Researchers measured InSb (zero-field ohmic, impurity-limited, sample 3, drift, 77 K) and found that its electron mobility is 210000 cm²/(V s).

Researchers measured GaAs (film, n-type, lightly Si-doped, n(300 K) = 5.3e14 cm-3, MOVPE with N2 carrier gas, Hall, 77 K) and found that its electron mobility is 58340 cm²/(V s).

Researchers measured SnO2 (film, 3e+20 carriers per cm³, undoped, RF magnetron sputtered, room-temperature substrate) and found that its electron mobility is 13 cm²/(V s).

Researchers measured GaAs (film, high-purity epitaxial MOCVD film, 77 K) and found that its electron mobility is 150000 cm²/(V s).

Researchers measured SiC (R3m, 3e+16 carriers per cm³, 15R, n-type, 110 to 140 K) and found that its electron mobility is 1090 cm²/(V s).

When GaAs (approximate, 298 K) is measured, the electron mobility is 6500 cm²/(V s).

Researchers measured Ga0.47In0.53As (film, 2e+14 carriers per cm³, lattice-matched to InP, undoped, 298 K) and found that its electron mobility is 12600 cm²/(V s).

When CdTe (highest experimental value, Hall, 300 K) is measured, the electron mobility is 1050 cm²/(V s).

When Mg2Si0.8Sn0.2 (1.7e+20 carriers per cm³, n-type, Sb-doped (y = 0.01), 298 K) is measured, the electron mobility is 77.2 cm²/(V s).

When Al0.32Ga0.68As (F-43m, zincblende, 298 K) is measured, the electron mobility is 3000 cm²/(V s).

Researchers measured AlAs (low-field) and found that its electron mobility is 300 cm²/(V s).

When GaP (film, n-type, LPE layer, no Ga2O3 added, Hall, 1000 K) is measured, the electron mobility is 8.7 cm²/(V s).

When GaAs (film, 1.6e+15 carriers per cm³, n-type MOVPE epilayer, undoped, 77 K) is measured, the electron mobility is 44000 cm²/(V s).

When In0.53Ga0.47As (film, MBE layer on InP, 77 K) is measured, the electron mobility is 55000 cm²/(V s).

When GaN (9.1e+15 carriers per cm³, unintentionally doped n-type, from Drude damping rate and effective mass 0.22, in the basal plane) is measured, the electron mobility is 1570 cm²/(V s).

When In0.929Eu0.071Sb (film, 2e+18 carriers per cm³, n-type, MBE grown at 360 C, Hall, 300 K) is measured, the electron mobility is 500 cm²/(V s).